Measured properties

Cu0.706Zn0.294 (brass, nominal 70Cu-30Zn by weight, 673 K) by measurement -> thermal conductivity 148 W/(m K)
Cu (electrolytic copper, 99.9% Cu) by measurement -> thermal conductivity 395 W/(m K)
Hf (polycrystal, α, 200 K) by measurement -> thermal conductivity 25 W/(m K)
Ag (fcc) by measurement -> thermal conductivity 430 W/(m K)
C (graphite, in the basal plane, 300 K) by measurement -> thermal conductivity 1950 W/(m K)
Pb (293 K) by measurement -> thermal conductivity 35.25 W/(m K)
LiSrGaF6 (Cr3+-doped laser crystal) by measurement -> thermal conductivity 3.6 W/(m K)
YCa4O(BO3)3 (dielectric axis Y, parallel to b, along b, 293 K) by measurement -> thermal conductivity 2.33 W/(m K)
Ce (77 K) by measurement -> thermal conductivity 5 W/(m K)
BN (monolayer, h-BN, monolayer, uncertainty 340, in the basal plane, 298 K) by measurement -> thermal conductivity 751 W/(m K)
MgO (Fm-3m, rocksalt, 600 K) by measurement -> thermal conductivity 25 W/(m K)
Al2O3 (ceramic, 99% Al2O3 substrate ceramic, 298 K) by measurement -> thermal conductivity 31.4 W/(m K)